Experimental results

Task: give the experimental result for KNH2 (298 K).
Answer: density 1.64 g/cm³

Q: What density has been measured for Ni2Si (Pnma, anti-PbCl2 type, low-temperature form)?
A: 7.23 g/cm³.

Q: What density has been measured for Cu9Fe9S16 (P-42m, mooihoekite, calculated from unit cell)?
A: 4.37 g/cm³.

Task: give the experimental result for Ni2FeBO5 (bonaccordite, orthorhombic).
Answer: density 5.19 g/cm³

Q: What density has been measured for CoO (293 K)?
A: 6.47 g/cm³.

Task: give the experimental result for Fe (specific gravity relative to water).
Answer: density 7.86 g/cm³

Task: give the experimental result for PbSiO3 (amorphous, glass).
Answer: density 5.98 g/cm³

Q: What density has been measured for Si (at STP)?
A: 2.329 g/cm³.